## K7U6F31 (congruent)
Experimental results
melting point: 789 °C

## FeO
Experimental results
melting point: 1420 °C

## Ta2Si (incongruent (peritectic))
Experimental results
melting point: 2440 °C

## Ge2Sb2Te5
Experimental results
melting point: 632 °C